- RbCl (high neutron dose, for Kr, 633 to 973 K): activation energy of diffusion (experimental) 0.44 eV